Values from experiment

Q: What Young's modulus has been measured for ThO2?
A: 260 GPa.